Measured properties

Researchers measured SiO2 (amorphous, film, visible) and found that its refractive index is 1.46.

When K2Ca23Si12O48 (at 589 nm, in the basal plane) is measured, the refractive index is 1.695.

Researchers measured TmCl3(H2O)6 (at 589.3 nm, monoclinic, greatest principal value) and found that its refractive index is 1.586.

When Ca3V10O28(H2O)17 (C2, at 589 nm, pascoite, greatest principal value) is measured, the refractive index is 1.825.

When PbO (Pbcm, at 589 nm, massicot, middle principal value) is measured, the refractive index is 2.61.

Researchers measured Na4AlBeSi4O12Cl (at 589 nm, tugtupite, translucent faceted specimens, along c) and found that its refractive index is 1.5.

Researchers measured CdS (in the basal plane) and found that its refractive index is 2.46.

Researchers measured Al (at 1549.8 nm) and found that its refractive index is 1.444.

When Al6Si2O13 (Pbam, at 589 nm, mullite, greatest principal value) is measured, the refractive index is 1.652.

When LiTaO3 (trigonal (3m), along c) is measured, the refractive index is 2.18.

When Al2SiO5 (at 589 nm, kyanite, natural mineral, value varies, least principal value) is measured, the refractive index is 1.713.

When (NH4)2Mn(SO4)2(H2O)6 (at 589.3 nm, greatest principal value, 298 K) is measured, the refractive index is 1.4913.

When AgBr (at 2000 nm) is measured, the refractive index is 2.2.

When Li2PtF6 (least principal value) is measured, the refractive index is 1.566.

When Na3AlF6 (film, at 1500 nm, indicative, varies with preparation) is measured, the refractive index is 1.35.

When PbS2O6(H2O)4 (at 589 nm, along c) is measured, the refractive index is 1.6531.